Researchers measured InP (acceptor, approximate, deduced from luminescence, for Si) and found that its defect level above the valence band is 31 meV. Researchers measured Hg0.61Cd0.39Te (7.6e+14 carriers per cm³, acceptor, for Sb) and found that its defect level above the valence band is 10 meV. When CuInSe2 (acceptor, In-rich material, for Cu vacancy) is measured, the defect level above the valence band is 45 meV. When SiC (P63mc, 6H, acceptor, h-site, for Ga, 4 K) is measured, the defect level above the valence band is 317 meV. When GaP (acceptor, for C) is measured, the defect level above the valence band is 55 meV. Researchers measured ZnO (acceptor, activation energy from temperature dependence of photoluminescence, for As) and found that its defect level above the valence band is 180 meV. When Hg0.79Cd0.21Te (6e+16 carriers per cm³, acceptor, for Sb) is measured, the defect level above the valence band is 7 meV. When SiC (F-43m, 3C, acceptor, for Al, 298 K) is measured, the defect level above the valence band is 250 meV. Researchers measured GaN (film, acceptor, Mg-related level H1, thermal activation energy, for Mg) and found that its defect level above the valence band is 130 meV. When GaAs (shallow acceptor ground state, low temperature, for Zn) is measured, the defect level above the valence band is 31 meV. When GaAs (acceptor on Ga site, low concentration, for Zn) is measured, the defect level above the valence band is 31 meV. Researchers measured GaAs (acceptor on As site, low concentration, for C) and found that its defect level above the valence band is 27 meV.